Laboratory data

Co70.3Fe4.7Si15B10 (amorphous, melt-quenched ribbon, field annealed, 298 K) | experimental | saturation magnetisation 0.8 T
Fe0.512Ni0.488 (composition converted from wt% Ni) | experimental | saturation magnetisation 1.6 T
CuFe3N (film, 10 nm thick polycrystalline film, 300 K) | experimental | saturation magnetisation 1.6992 T
Gd2Fe14B | experimental | saturation magnetisation 0.85 T
Fe (0 K) | experimental | saturation magnetisation 2.212 T
Ba2Mg2Fe12O22 (Y-type hexagonal ferrite) | experimental | saturation magnetisation 0.151 T
Ba2Ni2Fe12O22 (Y-type hexaferrite, 298 K) | experimental | saturation magnetisation 0.16 T
Fe3O4 (film, spinel, 50 nm single-crystal film on MgO) | experimental | saturation magnetisation 0.55 T
Co88P12 (amorphous, multilayered electrodeposit, average composition) | experimental | saturation magnetisation 0.95 T
MnFe2O4 (0 K) | experimental | saturation magnetisation 0.7 T
NiFe2O4 (approximate, 298 K) | experimental | saturation magnetisation 0.314 T
MgO (film, 90 nm thick, inkjet printed, undoped, 298 K) | experimental | saturation magnetisation 0.001 T